Measured properties

NaAlO2 (298 K) was studied experimentally, and its heat capacity equals 17.52 cal/(mol K).
PuH3 (298 K) was studied experimentally, and its heat capacity equals 10.33 cal/(mol K).
Mg2SiO4 (γ, 298 K) was studied experimentally, and its heat capacity equals 25.6 cal/(mol K).
PbCO3 (298 K) was studied experimentally, and its heat capacity equals 20.8 cal/(mol K).
As measured, Cr3C2 (293 K) is found to have a heat capacity of 23.53 cal/(mol K).
As measured, K2CO3 is found to have a heat capacity of 28.5 cal/(mol K).
As measured, Bi (298 K) is found to have a heat capacity of 6.22 cal/(mol K).
As measured, Pb3(PO4)2 (298 K) is found to have a heat capacity of 61.25 cal/(mol K).
C (diamond, 298.16 K) was studied experimentally, and its heat capacity equals 1.46 cal/(mol K).
As measured, Nb2O5 (high temp. form, 298 K) is found to have a heat capacity of 31.57 cal/(mol K).
As measured, FeCO3 (siderite, 298 K) is found to have a heat capacity of 19.6 cal/(mol K).
As measured, AgCl (crystalline; mean over a temperature interval centred on T, 301 K) is found to have a heat capacity of 12.53 cal/(mol K).
Hf (P63/mmc, hcp) was studied experimentally, and its heat capacity equals 6.1 cal/(mol K).
As measured, LiAlSi4O10 (petalite, 298 K) is found to have a heat capacity of 62 cal/(mol K).
SrSO4 (291 to 324 K) was studied experimentally, and its heat capacity equals 24.8 cal/(mol K).
CeO2 (mean value over a temperature interval, 299 K) was studied experimentally, and its heat capacity equals 15.79 cal/(mol K).
As measured, As4O6 (mean value over a temperature interval, 295 K) is found to have a heat capacity of 47.66 cal/(mol K).
OsS2 (298 K) was studied experimentally, and its heat capacity equals 14.861 cal/(mol K).
As measured, PbS (Fm-3m, B1, 300 K) is found to have a heat capacity of 11.75 cal/(mol K).
As measured, Pr2O3 (hexagonal, 298 K) is found to have a heat capacity of 28.06 cal/(mol K).
As measured, WC (293 K) is found to have a heat capacity of 8.53 cal/(mol K).
As measured, Ni3C (298 K) is found to have a heat capacity of 25.491 cal/(mol K).
Sc (298.15 K) was studied experimentally, and its heat capacity equals 6.16 cal/(mol K).
As measured, Ni (α, 300 K) is found to have a heat capacity of 6.18 cal/(mol K).